Measured properties

As measured, Ar (polycrystal, solid) is found to have a transverse speed of sound of 0.944 km/s.
LiCl (Fm-3m, rock salt, Hill average of measured single-crystal constants, 295 K) was studied experimentally, and its transverse speed of sound equals 3.052 km/s.
Si (along [100], 298 K) was studied experimentally, and its transverse speed of sound equals 5.84 km/s.
As measured, Al2SiO5 (sillimanite, Reuss average from single-crystal constants) is found to have a transverse speed of sound of 5.204 km/s.
As measured, KMg3AlSi3O10(OH)2 (phlogopite, displacement along [1-10]; density 2.82 g/cm3, along [110]) is found to have a transverse speed of sound of 5.11 km/s.
Fe (α, polarized along [1-10], along [110], 293 K) was studied experimentally, and its transverse speed of sound equals 2.46 km/s.
Er0.9Pr0.1Ba2Cu3O6.9 (ceramic, 123, corrected for porosity, 10 MHz, 80 K) was studied experimentally, and its transverse speed of sound equals 2.79 km/s.
As measured, NaCl (Fm-3m, halite, isotropic average from elastic moduli, 298 K) is found to have a transverse speed of sound of 2.58 km/s.
Fe2.31Mg0.36Ca0.24Mn0.12Al2Si3O12 (Ia-3d, garnet, displacement [001], along [110]) was studied experimentally, and its transverse speed of sound equals 4.5 km/s.
MgSiO3 (orthorhombic, Hill average from single-crystal elastic constants, 298 K) was studied experimentally, and its transverse speed of sound equals 4.864 km/s.
NaCl (along [100]) was studied experimentally, and its transverse speed of sound equals 2.42 km/s.
SrCl2 (Fm-3m, fluorite, isotropic Hill average from single-crystal elastic constants, 298 K) was studied experimentally, and its transverse speed of sound equals 2.173 km/s.